Experimental results

By experiment, one obtains for Rh (fcc, 298 K) a density of 12.5 g/cm³.